Experimental results

formula	defect level above the valence band (lab-measured) [eV]
Si (donor, interstitial site, for interstitial Fe)	0.394
Si (double donor, +/++, for Ti)	0.28